formula & method & unit cell \\
\hline
CaTm2S4 (Yb3S4 type) & experiment & a = 12.85 Å, b = 12.98 Å, c = 3.84 Å \\
NaCrSe2 (rhombohedral) & experiment & a = 3.729 Å, c = 20.48 Å \\
(NH4)2SrFe(NO2)6 (J2_1 or related structure) & experiment & a = 10.34 Å \\
HoCr3S6 (orthorhombic) & experiment & b = 10.9 Å \\
Pb2Sb2S5 (orthorhombic) & experiment & c = 4.042 Å \\
FeSb2O4 (P42/mbc, schafarzikite, synthetic) & experiment & a = 8.618 Å, c = 5.923 Å \\
ScB28 (R-3m, powder, β-boron type solid solution) & experiment & a = 10.962 Å, c = 24.075 Å \\
Zn0.95Ag0.05 (P63/mmc, hcp (A3), solid solution at solubility limit) & experiment & a = 2.705 Å, c = 4.773 Å \\
OsAsS (arsenopyrite type, 298 K) & experiment & c = 6.006 Å \\
Ga0.74In0.26Sb & experiment & a = 6.185 Å \\
Mn0.9593N0.0407 (δ (tetragonally distorted γ-Mn), quenched from 1000 C, face-centred tetragonal cell) & experiment & a = 3.776 Å, c = 3.62 Å \\
PbCO3 (cerussite) & experiment & a = 5.18 Å, b = 8.5 Å, c = 6.14 Å \\
CrSe (P63/mmc, B8) & experiment & a = 3.67 Å, c = 6.01 Å \\
Cu12As4S13 (powder, tennantite, natural mineral with minor Sb) & experiment & a = 10.211 Å \\
TaB2 (P6/mmm, AlB2 type) & experiment & a = 3.074 Å, c = 3.29 Å \\
NH4Al(SO4)2 (P321, H3_2 type) & experiment & a = 4.737 Å, c = 8.281 Å \\
VS (NiAs type) & experiment & a = 3.33 Å, c = 5.82 Å \\
SnBi4Se7 (trigonal) & experiment & a = 4.188 Å \\
CuCl2(H2O)2 (C45) & experiment & a = 7.39 Å, b = 8.05 Å, c = 3.73 Å \\
Ta (α, cubic) & experiment & a = 3.304 Å \\
TaFeTe4 (β, crystal partly transformed by heating to 450 °C, poor refinement, 295 K) & experiment & a = 3.646 Å, b = 12.405 Å, c = 13.143 Å \\
Mn2SnS4(N2H4)5 (monoclinic) & experiment & a = 8.535 Å, b = 13.3 Å, c = 13.522 Å \\
ThN & experiment & a = 5.16 Å \\
TiC (film, C/Ti ratio 0.8-0.95) & experiment & a = 4.328 Å \\